Reported measurements

Mg5(SiO4)2(OH)2 (chondrodite, synthetic, P21/b setting with a unique, alpha 108.71 deg) by measurement -> unit cell a = 4.752 Å, b = 10.35 Å, c = 7.914 Å